Measured properties

Experiment gives Au2MnAl (Fm-3m, L21, 298 K) a unit cell of a = 6.36 Å.
Experiments find that C37.1EuCl3 (stage 3 graphite intercalation compound, c-axis identity period (layer repeat)) has a unit cell of c = 16.3 Å.
Experiments find that Dy2O3 (hexagonal) has a unit cell of a = 3.82 Å, c = 6.11 Å.
Experiments find that Na2CsC60 (298 K) has a unit cell of a = 14.13 Å.
Experiments find that Ni2Si (δ) has a unit cell of a = 4.99 Å, b = 3.72 Å, c = 7.03 Å.
Experiment gives Ga (orthorhombic) a unit cell of a = 4.523 Å, b = 4.524 Å, c = 7.661 Å.
Experiments find that TiCr2 (Fd-3m, C15) has a unit cell of a = 6.94 Å.
Experiments find that PtSe2 (monolayer, epitaxial on Pt(111)) has a unit cell of a = 3.7 Å.
Experiments find that Ca11(SiO4)4O2S (jasmundite, tetragonal) has a unit cell of a = 10.461 Å, c = 8.813 Å.
Experiment gives WO3 (pseudo-orthorhombic cell) a unit cell of a = 7.278 Å.
Experiment gives La2CuO4 (orthorhombic, sqrt2 x sqrt2 type cell) a unit cell of a = 5.406 Å, b = 5.37 Å, c = 13.15 Å.
Experiments find that AgO has a unit cell of a = 5.86 Å, b = 3.48 Å, c = 5.5 Å.
Experiments find that Mn4La6Si6O24(OH)2 (apatite, hydrothermally synthesized) has a unit cell of a = 9.66 Å, c = 7.05 Å.
Experiments find that CuZn (cubic (random)) has a unit cell of a = 2.945 Å.
Experiments find that HgI2 (P42/nmc, red, HgI2 type (C13)) has a unit cell of a = 4.36 Å, c = 12.36 Å.
Experiment gives LaPtGa3 (I4/mmm, BaAl4 type) a unit cell of c = 10.497 Å.
Experiment gives Gd2Si2O7 (P43, tetragonal, type A) a unit cell of a = 6.66 Å, c = 24.27 Å.
Experiments find that PuO (Fm-3m, NaCl type, 298 K) has a unit cell of a = 4.96 Å.
Experiments find that ZrO2 (orthorhombic P2_12_12_1) has a unit cell of a = 5.042 Å, b = 5.092 Å, c = 5.257 Å.
Experiment gives Y2(SO4)3(H2O)8 (monoclinic) a unit cell of a = 13.471 Å, b = 6.7 Å, c = 18.2 Å.
Experiment gives Ba2ErSbO6 (Fm-3m, cubic double perovskite) a unit cell of a = 8.39 Å.
Experiment gives Ca3Pd2 (hR45) a unit cell of a = 8.939 Å, c = 16.9 Å.
Experiments find that NaH2PO4H2O (orthorhombic) has a unit cell of a = 7.604 Å, b = 7.897 Å, c = 7.369 Å.
Experiments find that TbCo2B2 (I4/mmm, ThCr2Si2 type) has a unit cell of a = 3.567 Å, c = 9.489 Å.